The band-gap energy is 1.4 eV for TlS2, 1.64 eV for Mo6S3Br6, 2.5 eV for EuCdGeS4, 3.1 eV for Ga4SnS7, 3.04 eV for Cu2ZnSiS4 and 3.18 eV for Lu2S3.